{"formula": "Ca2Nb2O7", "source": "experimental", "melting point [°C]": 1571}
{"formula": "GaCl3", "source": "experimental", "melting point [°C]": 77.6}
{"formula": "Co2Si", "source": "experimental", "melting point [°C]": 1327}
{"formula": "LiAlSi2O6 (spodumene)", "source": "experimental", "melting point [°C]": 1400}
{"formula": "NiI2 (hexagonal)", "source": "experimental", "melting point [°C]": 800}
{"formula": "Cu2ZnGeTe4 (α, tetragonal, incongruent)", "source": "experimental", "melting point [°C]": 550}
{"formula": "USi2 (α, congruent, approximate)", "source": "experimental", "melting point [°C]": 1700}
{"formula": "Fe2B", "source": "experimental", "melting point [°C]": 1389}
{"formula": "PmCl3", "source": "experimental", "melting point [°C]": 682}
{"formula": "B4C (approximate)", "source": "experimental", "melting point [°C]": 2450}
{"formula": "BiCl3 (cubic)", "source": "experimental", "melting point [°C]": 234}
{"formula": "NH4HF2 (solid)", "source": "experimental", "melting point [°C]": 124}
{"formula": "Na2CaSi5O12 (incongruent)", "source": "experimental", "melting point [°C]": 827}
{"formula": "Fe2O3", "source": "experimental", "melting point [°C]": 1562}
{"formula": "NaSn3Pb15BiTe20 (polycrystal, cubic)", "source": "experimental", "melting point [°C]": 902}
{"formula": "NaClO4", "source": "experimental", "melting point [°C]": 468}